{"formula": "W2N (fcc, 298 K)", "source": "experimental", "unit cell": "a = 4.12 Å"}
{"formula": "La3Ni2B2N2.9 (polycrystal, tetragonal, 300 K)", "source": "experimental", "unit cell": "a = 3.719 Å, c = 20.522 Å"}
{"formula": "Au3Zn (tetragonal)", "source": "experimental", "unit cell": "a = 5.586 Å, c = 33.4 Å"}
{"formula": "XeF6 (phase IV, cubic)", "source": "experimental", "unit cell": "a = 25.06 Å"}
{"formula": "Ag3SbS3 (R3c, pyrargyrite)", "source": "experimental", "unit cell": "a = 11.06 Å, c = 8.73 Å"}
{"formula": "Nd2Zr2O7 (Fd-3m, pyrochlore)", "source": "experimental", "unit cell": "a = 10.678 Å"}
{"formula": "HgS (β)", "source": "experimental", "unit cell": "a = 5.851 Å"}
{"formula": "CaAl3(PO4)(PO3OH)(OH)6 (crandallite, hexagonal axes)", "source": "experimental", "unit cell": "c = 16.252 Å"}
{"formula": "LiBi3O4I2 (I4/mmm, LiBi3O4Cl2 type)", "source": "experimental", "unit cell": "a = 3.949 Å, c = 13.22 Å"}
{"formula": "NiBe (Pm-3m, B2 (CsCl type))", "source": "experimental", "unit cell": "a = 2.603 Å"}
{"formula": "Al2(PO4)(OH)3 (augelite)", "source": "experimental", "unit cell": "a = 13.124 Å, b = 7.988 Å, c = 5.066 Å"}
{"formula": "H0.5La0.5Ca1.5Nb3O10 (powder, CsCa2Nb3O10 type)", "source": "experimental", "unit cell": "a = 3.881 Å, c = 14.39 Å"}
{"formula": "CuMgSb (cubic)", "source": "experimental", "unit cell": "a = 6.164 Å"}
{"formula": "Mn0.90Cu0.10 (tetragonally distorted face-centred cell, 307 K)", "source": "experimental", "unit cell": "c = 3.646 Å"}
{"formula": "SrLa2Al2O7 (I4/mmm, powder, Sr3Ti2O7 type)", "source": "experimental", "unit cell": "a = 3.776 Å, c = 20.21 Å"}
{"formula": "Cu5HoS4 (hexagonal Cu5RTe4 type)", "source": "experimental", "unit cell": "a = 11.63 Å, c = 6.46 Å"}